Experimental results

Researchers measured Na2CO3 (P63/mmc, α, 773 K) and found that its unit cell is a = 5.2 Å.

When UO2(OH)2 (α) is measured, the unit cell is a = 4.242 Å, b = 10.302 Å, c = 6.868 Å.

When Tl3Rh(NO2)6 (J2_1 or related cubic structure) is measured, the unit cell is a = 10.93 Å.

Researchers measured HAl(UO2)(PO4)(OH)3(H2O)4 (ranunculite, monoclinic (pseudoorthorhombic)) and found that its unit cell is a = 11.1 Å, b = 17.7 Å, c = 18 Å.

Researchers measured BeAl2O4 (chrysoberyl) and found that its unit cell is a = 9.407 Å, b = 5.478 Å, c = 4.428 Å.

When Na2Mg3Fe2Si8O22(OH)2 (magnesioriebeckite, 298 K) is measured, the unit cell is a = 9.733 Å, b = 17.946 Å, c = 5.299 Å.

Researchers measured Pb(Lu0.5Ta0.5)O3 (monoclinic) and found that its unit cell is a = 4.153 Å.

When Cu2CdSnS4 (tetragonal) is measured, the unit cell is a = 5.592 Å.